Laboratory data

[experimental] Cs3Tl2Cl9 (hexagonal, Cs3Tl2Cl9 type): unit cell = a = 12.82 Å, c = 18.27 Å
[experimental] PbLi (bcc, 544 K): unit cell = a = 3.571 Å
[experimental] ErMnO3 (P63cm, powder, hexagonal): unit cell = a = 6.12 Å, c = 11.395 Å
[experimental] Mn3Al2Si3O12 (Ia-3d, garnet): unit cell = a = 11.64 Å
[experimental] HgBi2S4 (grumiplucite): unit cell = a = 14.17 Å
[experimental] Ni2MnIn (Fm-3m, L2_1): unit cell = a = 6.071 Å
[experimental] Sb (rhombohedral): unit cell = a = 4.307 Å, c = 11.273 Å
[experimental] Pb13CuSb7S24 (meneghinite): unit cell = a = 11.36 Å, b = 24.06 Å, c = 99.07 Å